Measured properties

formula	density (experimental) [g/cm³]
Au (bulk metal)	19.3
Mn(IO3)2 (hexagonal, 298 K)	4.9
Zn2(NH3)2(NH2)3Cl (P21212, X-ray density, 298 K)	2.13
Hg2(SCN)2	5.318
ZrO2 (tetragonal, 1273 K)	6.1
NaMnAs (P4/nmm, Cu2Sb type, measured density)	4.09
Os (given as specific gravity)	22.57
YbMn2O5 (Pbam)	6.94